Experimental results

| compound | refractive index, measured |
|---|---|
| NaClO4 (Cmcm, at 589 nm, orthorhombic (H0_1), least principal value) | 1.459 |
| AlF(OH)2 (at 589 nm, greatest principal value) | 1.567 |
| HgO (at 589 nm, montroydite, orthorhombic, least principal value) | 2.37 |
| CdSe (near the band gap, on its long-wavelength side, 300 K) | 2.6 |
| NaNO3 (at 589 nm, in the basal plane, 293 K) | 1.5848 |
| ZnF2 (P42/mnm, at 589 nm, rutile, along c) | 1.529 |
| TmCl3(H2O)6 (at 589.3 nm, monoclinic, greatest principal value) | 1.586 |
| NH4SCN (at 589 nm, middle principal value) | 1.684 |